GeTe is a semiconductor. Its energy gap is 0.7 eV.

K₂Cu₂GeS₄ is a semiconductor whose energy gap is around 2.3 eV.